Reported measurements

When PrCo3B2 (P6/mmm, 298 K) is measured, the unit cell is c = 3.015 Å.

Researchers measured CaTh(PO4)2 (powder, brabantite (monazite type), natural mineral, heated to 900 °C) and found that its unit cell is a = 6.718 Å, b = 6.916 Å, c = 6.442 Å.

When Sr(Ni0.5U0.5)O3 ((NH4)3FeF6 type) is measured, the unit cell is a = 8.15 Å.

When Al2MgC2 (P-3m1) is measured, the unit cell is a = 3.377 Å.

Researchers measured KNa3Al4Si4O16 (P63, nepheline) and found that its unit cell is a = 9.993 Å, c = 8.374 Å.

When PbMo6S8 is measured, the unit cell is a = 9.2 Å, c = 11.43 Å.

Researchers measured RbTiBr3 (hexagonal) and found that its unit cell is a = 7.46 Å, c = 6.08 Å.

When RbLiSO4 (IV, c-unique setting, fivefold superstructure, 446 K) is measured, the unit cell is a = 9.157 Å, b = 5.316 Å, c = 43.654 Å.